Reported measurements

- Pb0.78Sn0.22Te (orthorhombic, 197 K): unit cell (experimental) a = 4.537 Å, b = 4.54 Å, c = 6.416 Å
- Gd3Y3Fe23H17 (Fm-3m, powder, Th6Mn23 type): unit cell (experimental) a = 12.559 Å
- La10Si5.6Fe0.4O26.8 (P63/m, apatite): unit cell (experimental) a = 9.729 Å, c = 7.208 Å
- Cr (cubic, unreacted Cr layer in SiC/Cr/SiC diffusion bond): unit cell (experimental) a = 2.881 Å